Values from experiment

## Na2Al2Si3O10(H2O)2 (natrolite)
Measured results
unit cell: a = 18.326 Å, b = 18.652 Å, c = 6.601 Å

## FeSO4(OH)(H2O)3 (amarantite)
Measured results
unit cell: a = 8.9 Å, b = 11.56 Å, c = 6.64 Å

## Sr6Co5O15 (R32)
Measured results
unit cell: a = 9.504 Å, c = 12.397 Å

## Pt3O4 (Pm-3n, powder, NaxPt3O4 type)
Measured results
unit cell: a = 5.585 Å

## Cs (Im-3m, bcc)
Measured results
unit cell: a = 6.045 Å

## La (Fm-3m, powder, fcc, minor phase in V-Ti-Cr-Fe alloy)
Measured results
unit cell: a = 5.294 Å

## MgTi1.6Zr0.4O5 (pseudobrookite, Cmcm setting, 793 K)
Measured results
unit cell: a = 3.768 Å, b = 9.87 Å, c = 10.117 Å

## K2HfF6 (orthorhombic)
Measured results
unit cell: a = 6.89 Å, b = 11.4 Å, c = 6.58 Å